In the laboratory, NbSi2 shows a density of 5.7 g/cm³.